- Cs2O (298 K): cohesive energy (experimental) 179 kcal/mol
- Fe (heat of sublimation to free atoms, 298 K): cohesive energy (experimental) 97 kcal/mol
- Mg (heat of sublimation, 298 K): cohesive energy (experimental) 36 kcal/mol
- Ca (enthalpy of formation of gaseous atoms, 298 K): cohesive energy (experimental) 42 kcal/mol
- NaF (six-coordinate structure): cohesive energy (experimental) 182 kcal/mol
- K (enthalpy of sublimation to atoms): cohesive energy (experimental) 22 kcal/mol
- Rb (heat of sublimation at 298 K, 298 K): cohesive energy (experimental) 21 kcal/mol
- Th (standard enthalpy of sublimation at 298 K, 298.15 K): cohesive energy (experimental) 138 kcal/mol
- Li (heat of sublimation, 0 K): cohesive energy (experimental) 37 kcal/mol
- Ga (enthalpy of atomisation at 298 K, 298.15 K): cohesive energy (experimental) 66 kcal/mol
- Pb (Fm-3m, fcc, atomization enthalpy at 298 K, 298 K): cohesive energy (experimental) 47 kcal/mol
- Rb (sublimation energy of the metal): cohesive energy (experimental) 19 kcal/mol